- CuInTe2 (donor, approximate, tentative assignment, for In on Cu antisite): defect level below the conduction band (measured) 58 meV
- CdS (interstitial donor, for Li): defect level below the conduction band (measured) 28.6 meV